Experimental results

Task: give the experimental result for I (average over axes, 200 K).
Answer: linear thermal expansion coefficient 71 10⁻⁶/K

Q: What linear thermal expansion coefficient has been measured for ThN (Fm-3m, rock salt)?
A: 7.38 10⁻⁶/K.

Task: give the experimental result for SiC (made by CVD, 273 to 1273 K).
Answer: linear thermal expansion coefficient 4.8 10⁻⁶/K

Task: give the experimental result for ZrSiO4 (zircon, in the basal plane).
Answer: linear thermal expansion coefficient 3.7 10⁻⁶/K